{"formula": "AlO(OH) (diaspore, at radio frequencies, along c)", "source": "lab-measured", "static permittivity": 7.27}
{"formula": "BaTiO3 (ceramic, approximate value, 298 K)", "source": "lab-measured", "static permittivity": 1400}